Measured properties

HgSr2Ca2Cu3O8 (optimally doped with excess oxygen) by measurement -> superconducting temperature 107 K
Ta0.35Nb0.35Zr0.1Hf0.1Ti0.1 by measurement -> superconducting temperature 8 K
Dy1.2Mo6S8 (rhombohedral) by measurement -> superconducting temperature 2.05 K
LaAl2 by measurement -> superconducting temperature 3.2 K
SmBa2Cu3O7 (oxygen deficient (O7-x)) by measurement -> superconducting temperature 90 K
LaB6 by measurement -> superconducting temperature 0.122 K
YBa2Cu2.75Ni0.25O7 (ceramic, nominal composition, oxygen content 7-delta) by measurement -> superconducting temperature 67.5 K
DyMo6S8 (Chevrel) by measurement -> superconducting temperature 2.05 K